Experimental results

## LaSrCoO3H0.7 (powder, orthorhombic layered perovskite)
Measured results
magnetic order: antiferromagnetic

## KCuF3 (P4/mbm, tetragonal P4/mbm polymorph, A-type)
Measured results
magnetic order: antiferromagnetic

## Mn (complex structure)
Measured results
magnetic order: antiferromagnetic

## V5Se8
Measured results
magnetic order: antiferromagnetic

## TmCu2Ge2
Measured results
magnetic order: antiferromagnetic

## EuO (slightly off-stoichiometric)
Measured results
magnetic order: ferromagnetic

## LuTiO3 (perovskite)
Measured results
magnetic order: ferromagnetic

## FeWO4 (bulk phase)
Measured results
magnetic order: antiferromagnetic

## Mn2GeO4 (Pnma, orthorhombic)
Measured results
magnetic order: antiferromagnetic

## Sr2MnWO6 (P21/c, double perovskite)
Measured results
magnetic order: antiferromagnetic

## EuSe (AF-II phase, zero field; ferrimagnetic at 2 K, 1.7 K)
Measured results
magnetic order: antiferromagnetic

## DyCoSn (Pnma, TiNiSi type)
Measured results
magnetic order: antiferromagnetic

## Ce (at low temperature)
Measured results
magnetic order: antiferromagnetic

## Fe7S8 (annealed, ordered iron vacancies)
Measured results
magnetic order: ferrimagnetic

## Mn3Ge2 (77 K)
Measured results
magnetic order: antiferromagnetic

## CeRu2Si1.84Ge0.16 (I4/mmm, ThCr2Si2 type)
Measured results
magnetic order: antiferromagnetic

## Sr3Cu3(PO4)4 (order between ferrimagnetic chains)
Measured results
magnetic order: antiferromagnetic

## La0.9Bi0.1MnO3
Measured results
magnetic order: ferromagnetic

## YbRh2Si2 (I4/mmm, ThCr2Si2 type, weak antiferromagnetism)
Measured results
magnetic order: antiferromagnetic

## HoCo12B6
Measured results
magnetic order: ferrimagnetic

## CsMnCl3(H2O)2
Measured results
magnetic order: antiferromagnetic

## Fe3Sn2 (monoclinic)
Measured results
magnetic order: ferromagnetic

## GdTiO3 (Pnma, GdFeO3 type)
Measured results
magnetic order: ferrimagnetic

## Cr2Se3 (monolayer, MBE-grown, weak ferromagnetism)
Measured results
magnetic order: ferromagnetic